Values from experiment

When Pd0.122Co0.878 (film, electrodeposited from pyrophosphate bath) is measured, the microindentation hardness is 490 kgf/mm².